Measured properties

Fe (Fm-3m, gamma, for S, 1473 to 1625 K) was studied experimentally, and its activation energy of diffusion equals 53.4 kcal/mol. Ag (for Ne, 1073 to 1213 K) was studied experimentally, and its activation energy of diffusion equals 59.5 kcal/mol. As measured, Fe (γ, for Ni, 1413 to 1673 K) is found to have an activation energy of diffusion of 75 kcal/mol. U (polycrystal, α, for U, 853 to 923 K) was studied experimentally, and its activation energy of diffusion equals 40 kcal/mol. As measured, Pb (for Au, 463 to 573 K) is found to have an activation energy of diffusion of 9.35 kcal/mol. Ni0.729Sb0.271 (polycrystal, β, for Ni, 873 to 1273 K) was studied experimentally, and its activation energy of diffusion equals 14.8 kcal/mol. Ti (polycrystal, β, 98.94% pure, for Mo, 1173 to 1373 K) was studied experimentally, and its activation energy of diffusion equals 33.2 kcal/mol. As measured, H2O (ice, self-diffusion of water molecules, for O) is found to have an activation energy of diffusion of 13.5 kcal/mol. As measured, Fe (polycrystal, for Pt, 1053 to 1693 K) is found to have an activation energy of diffusion of 70.7 kcal/mol. Na (bcc, for Na) was studied experimentally, and its activation energy of diffusion equals 11.5 kcal/mol. Fe0.959Mn0.041 (γ, 0.02 wt% C, for Mn, 1353 to 1723 K) was studied experimentally, and its activation energy of diffusion equals 66.2 kcal/mol. As measured, Th (α, chemical diffusion, for N, 1118 to 1763 K) is found to have an activation energy of diffusion of 22.5 kcal/mol. As measured, Ag0.564Mg0.436 (Pm-3m, B2, for Ag, 823 to 973 K) is found to have an activation energy of diffusion of 38.3 kcal/mol. As measured, NiO (Fm-3m, rock-salt, in O2 at atmospheric pressure, for Ni, 1453 to 2033 K) is found to have an activation energy of diffusion of 60.8 kcal/mol. As measured, Co0.799Ni0.201 (for Ni, 1137 to 1261 K) is found to have an activation energy of diffusion of 69.7 kcal/mol. As measured, Ti (polycrystal, β, first of two listed Arrhenius terms, for Fe, 1173 to 1873 K) is found to have an activation energy of diffusion of 31.6 kcal/mol. Li0.35V2O5 (β vanadium bronze, for Li) was studied experimentally, and its activation energy of diffusion equals 1.6 kcal/mol. As measured, Ag0.725Cd0.275 (tracer diffusion in homogeneous alloy; percentages taken as atomic, for Cd, 799 to 1068 K) is found to have an activation energy of diffusion of 36 kcal/mol. As measured, Ni (chemical diffusion, for H, 673 to 1273 K) is found to have an activation energy of diffusion of 9.434 kcal/mol. Fe (Fm-3m, fcc, for N) was studied experimentally, and its activation energy of diffusion equals 34 kcal/mol. Fe (Fm-3m, gamma, chemical diffusion, 0-0.59 at% Mo, for Mo, 1423 to 1533 K) was studied experimentally, and its activation energy of diffusion equals 59 kcal/mol. As measured, Zr (polycrystal, β, for Be) is found to have an activation energy of diffusion of 31.8 kcal/mol. As measured, PbS (Pb excess 1e18 per cm3, n-type, for Pb, 773 to 1073 K) is found to have an activation energy of diffusion of 31 kcal/mol. Ti (polycrystal, β, low-activation-energy term of two-exponential fit, for Cr, 1243 to 1923 K) was studied experimentally, and its activation energy of diffusion equals 36.6 kcal/mol. As measured, Ni0.801Cr0.199 (for Ni, 1313 to 1548 K) is found to have an activation energy of diffusion of 68.2 kcal/mol. Th (polycrystal, alpha, for Pa, 1043 to 1183 K) was studied experimentally, and its activation energy of diffusion equals 74.7 kcal/mol. As measured, SiO2 (amorphous, for He, 357 to 573 K) is found to have an activation energy of diffusion of 5.6 kcal/mol. Ti (polycrystal, beta, low-energy term of two-exponential fit, for Ni, 1198 to 1873 K) was studied experimentally, and its activation energy of diffusion equals 29.6 kcal/mol. Ni (for Co) was studied experimentally, and its activation energy of diffusion equals 68.3 kcal/mol. As measured, Co0.9478Mn0.0522 (polycrystal, from 1141 K up to Tc, for Mn) is found to have an activation energy of diffusion of 64.1 kcal/mol. As measured, Ti (polycrystal, β, for Nb, 1273 to 1523 K) is found to have an activation energy of diffusion of 39.3 kcal/mol. As measured, Ti (polycrystal, β, first of two listed Arrhenius terms, for Co, 1173 to 1873 K) is found to have an activation energy of diffusion of 30.6 kcal/mol.